composition & method & unit cell \\
\hline
HoNi4B (P6/mmm, 298 K) & experiment & a = 4.97 Å \\
CrRhO3 (R-3, ilmenite) & experiment & a = 5.022 Å, c = 13.737 Å \\